Reported measurements

Experiment gives MgB2 (boron-10 isotope enriched) a superconducting temperature of 40 K.
Experiment gives TbMo6S8 (R-3, Chevrel phase, rhombohedral) a superconducting temperature of 1.7 K.
Experiments find that Nb60Rh40 (amorphous, metallic glass) has a superconducting temperature of 4.8 K.
Experiment gives Sn (bulk, at one atmosphere) a superconducting temperature of 3.7 K.
Experiment gives Pt0.3Ta0.7 (P42/mnm, sigma) a superconducting temperature of 1 K.
Experiment gives YBa2Cu3O7 (film, oxygen-deficient O7-x, MBE film) a superconducting temperature of 82 K.
Experiment gives YBa2Cu3O7 a superconducting temperature of 89 K.
Experiments find that YBa2Cu3O7 (orthorhombic 1-2-3, zero resistance) has a superconducting temperature of 92 K.
Experiment gives Tl0.8Pr0.6Sr1.6CuO5 (oxygen-deficient) a superconducting temperature of 40 K.
Experiments find that Bi2Sr2CaCu2O8 (sample-dependent) has a superconducting temperature of 82 K.
Experiment gives Zr80Sn20 (Pm-3n, A15, rapidly quenched) a superconducting temperature of 0.92 K.
Experiment gives RhMo (P63/mmc, A3) a superconducting temperature of 2 K.
Experiments find that Tl2Ba2CaCu2O8 (polycrystal, tetragonal, near single phase, oxygen content not determined) has a superconducting temperature of 90 K.
Experiments find that Ta0.08Nb0.08Zr0.28Hf0.28Ti0.28 (Im-3m, bcc) has a superconducting temperature of 4.5 K.
Experiment gives La1.85Sr0.15Cu0.975Ni0.025O4 (powder) a superconducting temperature of 27 K.
Experiments find that TlBa2Ca3Cu4O11 has a superconducting temperature of 122 K.
Experiments find that YBa2Cu2.77Fe0.23O7.13 (tetragonal) has a superconducting temperature of 40 K.
Experiments find that Ba2LuCu3O7 (orthorhombic 1-2-3 perovskite, midpoint of broad transition (about 10 K wide); oxygen content printed as 6+x, O7 nominal) has a superconducting temperature of 85 K.
Experiments find that Ru3Si2Th (hP12) has a superconducting temperature of 4 K.
Experiment gives MoN1.17 (Fm-3m, film, B1, onset, epitaxial on ferrite, excess nitrogen) a superconducting temperature of 8 K.
Experiment gives SmFeAsO0.85F0.15 (approximate value and composition) a superconducting temperature of 45 K.
Experiment gives YbBa2Cu3O7.02 (Pmmm, orthorhombic) a superconducting temperature of 90 K.
Experiments find that YBa2Cu3O7 (zero resistance) has a superconducting temperature of 94 K.
Experiments find that CsGd2Fe4As4O2 (I4/mmm, 12442 type, maximum Tc) has a superconducting temperature of 33 K.
Experiments find that AgMo4S5 (R-3, hR15 (Mo6PbS8 type)) has a superconducting temperature of 9.1 K.
Experiment gives VN (approximate) a superconducting temperature of 8 K.
Experiments find that TiN (Fm-3m, NaCl type) has a superconducting temperature of 4.8 K.
Experiments find that YBaSrCu3O7 (Pmmm, maximum value) has a superconducting temperature of 84 K.
Experiment gives YFe4P12 (Im-3, filled skutterudite, onset, approximate, high-pressure synthesised) a superconducting temperature of 7 K.
Experiments find that Bi2Sr2Ca2Cu3O10 (nominal composition) has a superconducting temperature of 110 K.
Experiments find that Ga2Ge2U has a superconducting temperature of 0.87 K.
Experiment gives La1.8Sr0.2CuO4 (onset, nominal oxygen content) a superconducting temperature of 42 K.